Table 4. Energy gap of some solids
Material	Eg (eV)
VC0.5	0
Sc₃CoC₄	0
yttrium hypocarbide (Y₂C)	0
niobium indium carbide	0
tricalcium dinitride (Ca₃N₂)	1.55
calcium thiogallate (CaGa₂S₄)	4.2